In the laboratory, La0.19Lu0.84Y0.99Pb0.01Ca0.97Ge0.97Fe4.02Pt0.01O12 (film, garnet, ferrimagnetic Néel temperature) shows a Curie temperature of 191.5 °C.
In the laboratory, Mn1.5FeTi0.5O4 shows a Curie temperature of 89 °C.
In the laboratory, BaFe12O19 (powder, M-type hexaferrite, treated at 1070 C) shows a Curie temperature of 450 °C.
In the laboratory, MgGa0.4Fe1.6O4 (Fd-3m, polycrystal, spinel, quenched) shows a Curie temperature of 220 °C.
According to lab measurements, K0.058V(Cr(CN)6)0.79(SO4)0.058(H2O)0.93 (amorphous, amorphous powder) has a Curie temperature of 99 °C.
According to lab measurements, SmFe10V2 has a Curie temperature of 318 °C.
In the laboratory, PtCo (approximate) shows a Curie temperature of 500 °C.
In the laboratory, BaCoFe17O27 shows a Curie temperature of 430 °C.